Experimental results

| formula | unit cell, measured |
|---|---|
| La1.95Ce0.05CuO4 (I4/mmm, film, T (K2NiF4 type), as-deposited film on SrTiO3(100), oxygen content not determined) | c = 13.14 Å |
| Mn2SiO4 (tephroite, forsterite type) | a = 4.88 Å, b = 10.59 Å, c = 6.23 Å |
| BiSI (SbSI type) | a = 8.46 Å, b = 4.14 Å, c = 10.15 Å |
| BaTiO3 (P4mm, tetragonal perovskite, 298 K) | a = 3.99 Å, c = 4.04 Å |
| SiC (10H3 (chchh stacking)) | a = 3.08 Å |
| Au3In (TiCu3 type, orthorhombic) | a = 5.85 Å |
| Mn4Si7 (P-4c2, 298 K) | c = 17.45 Å |
| FeSiW2 | a = 9.28 Å, b = 7.82 Å, c = 4.75 Å |
| Mg6Fe2(CO3)(OH)16(H2O)4 (R-3m, pyroaurite-3R) | a = 3.11 Å, c = 23.41 Å |
| Hf1.25Te2 (P-3m1, CdI2 type) | a = 3.95 Å, c = 6.65 Å |
| U3O8 (β, orthorhombic) | a = 7.07 Å, b = 11.45 Å, c = 8.3 Å |
| CuGa5S4Se4 (film, sphalerite cell, spray-pyrolysed) | a = 5.58 Å |
| FeTiO3 (R-3, ilmenite, natural lunar crystal, near stoichiometric) | a = 5.08 Å, c = 14.09 Å |
| VOSO4 (P4/n, powder, α) | a = 6.26 Å, c = 4.1 Å |
| AgHgSI (high-temperature orthorhombic) | a = 7.73 Å |
| Sn2Rh (I4/mcm, CuAl2 type (C16)) | a = 6.41 Å, c = 5.65 Å |
| IrSb2 (arsenopyrite, 298 K) | c = 6.68 Å |
| Ta4O (orthorhombic, cell doubled along a) | a = 7.22 Å |
| NiSi (Bd) | a = 5.62 Å, b = 5.18 Å, c = 3.34 Å |
| TaS2 (R3m, 6R) | a = 3.33 Å, c = 35.85 Å |
| CuAg3Pb4Sb12S24 (nakaséite) | a = 13.02 Å, b = 19.18 Å, c = 102.24 Å |
| Cd3N2 (cubic) | a = 10.81 Å |
| V3S (P42/nbc, β) | a = 9.38 Å, c = 4.66 Å |
| CaCu(OH)(AsO4) (conichalcite) | a = 7.39 Å, b = 9.22 Å, c = 5.83 Å |
| NaLi2BO3 | a = 9.51 Å, b = 12.04 Å, c = 4.93 Å |
| PbCO3 (aragonite) | b = 8.44 Å |
| NbC0.49 (β (Nb2C type)) | a = 3.12 Å, c = 4.97 Å |
| MgSiO3 (perovskite, 300 K) | b = 4.93 Å |
| Rb2PdBr6 | a = 10.38 Å |
| Mn1.31Ca1.02Fe0.98Mg0.10Al1.59Ti0.06Si2.90O12 (spessartine, natural mineral, 46% of iron trivalent) | a = 11.74 Å |
| LiCoPO4 (olivine) | a = 10.21 Å, c = 4.7 Å |
| La3Cu2VO9 (monoclinic supercell) | a = 14.44 Å, b = 10.69 Å, c = 52.07 Å |